Reported measurements

compound, source, Young's modulus [GPa]
SiC (298 K), lab-measured, 460
"SiC (amorphous, film)", lab-measured, 240
"ZnS (polycrystal, CVD)", lab-measured, 75
"K (Im-3m, bcc, 90 K)", lab-measured, 3.53
"Ti0.9557In0.0443 (P63/mmc, polycrystal, alpha, 10 wt% In, acicular martensitic microstructure)", lab-measured, 124.1
Ba2YbAlO5, lab-measured, 109
"Ir (fcc, 298 K)", lab-measured, 570
"Pb (Fm-3m, polycrystal, fcc)", lab-measured, 24.23
"SiC (ceramic, sintered, density 3.15 g/cm3, 1260 K)", lab-measured, 400
"SiC (ceramic, commercial armor ceramic, density 3.20 g/cm3)", lab-measured, 450
"C (amorphous, film, diamond-like carbon, hydrogen-free DLC deposited at 1e-5 Pa)", lab-measured, 650
"SiC (ceramic, alpha, hot-pressed)", lab-measured, 480
"Ni (Fm-3m, A1 (fcc))", lab-measured, 219.67
"C (Fd-3m, diamond, natural diamond)", lab-measured, 1141
"TiAl (γ, 298 K)", lab-measured, 185
"SiC (CVD, 273 K)", lab-measured, 480
"Al2O3 (R-3c, polycrystal, alpha, 773 K)", lab-measured, 394.9
Sn (tetragonal), lab-measured, 44
"W (commercial purity, 298 K)", lab-measured, 400
"Si (film, (100)-oriented SOI device layer, in-plane, 295 K)", lab-measured, 129
"W (maximum and minimum over directions equal, 298 K)", lab-measured, 384.6
"Bi2Se3 (R-3m, film, rhombohedral, 360 nm polycrystalline (001)-oriented film on sapphire, 298 K)", lab-measured, 58.6
TiAl, lab-measured, 170
Cu (298 K), lab-measured, 121